IrNb is a metal, with no energy gap.

Ca3Ir4Ge13 is a metallic conductor, and has no energy gap.